{"formula": "Ba0.67Sr0.33TiO3 (ceramic, under 1 kV/cm bias)", "source": "experimental", "ferroelectric Curie temperature [°C]": 21}
{"formula": "Pb(Zn0.3333Nb0.6667)O3 (approximate, relaxor, temperature of permittivity maximum)", "source": "experimental", "ferroelectric Curie temperature [°C]": 140}
{"formula": "Bi0.5Na0.5TiO3", "source": "experimental", "ferroelectric Curie temperature [°C]": 320}
{"formula": "Sm2(MoO4)3", "source": "experimental", "ferroelectric Curie temperature [°C]": 197}
{"formula": "K0.40Na0.60NbO3 (grown with internal stress)", "source": "experimental", "ferroelectric Curie temperature [°C]": 421}
{"formula": "Na0.5K0.5NbO3 (tetragonal to cubic transition)", "source": "experimental", "ferroelectric Curie temperature [°C]": 400}
{"formula": "Sr2NaNb5O15 (tungsten bronze)", "source": "experimental", "ferroelectric Curie temperature [°C]": 270}
{"formula": "Na0.5K0.5NbO3 (ceramic, hot-pressed)", "source": "experimental", "ferroelectric Curie temperature [°C]": 420}